Ge (acceptor, single vacancy, for vacancy) by measurement -> defect level above the valence band 0.2 eV